For PtGe2, the forbidden gap is zero. PrMo6S8 is metallic, so its forbidden gap is 0 eV.